| composition | density [g/cm³], experimental |
|---|---|
| Al2O3 (trigonal, theoretical full density) | 3.99 |
| Sn (373 K) | 7.3 |
| MgB2 (P6/mmm, powder, AlB2 type, directly measured) | 2.62 |
| Na2H2P2O7(H2O)6 | 1.862 |
| ZrN (fcc) | 7.29 |
| PbCu(SO4)(OH)2 (P21/m, linarite, specific gravity) | 5.4 |
| Ca4Be2Al2Si9O26(OH)2 (bavenite) | 2.7 |
| U2(BO4)(PO4) (calculated from X-ray cell) | 8.12 |
| Sn (bulk metal) | 7.28 |
| MnSn(BO3)2 (tusionite) | 4.73 |
| NiSO4(H2O)6 (retgersite (tetragonal, α), calculated from measured lattice constants) | 2.07 |
| Cu (polycrystal, oxygen-free copper, 298 K) | 8.94 |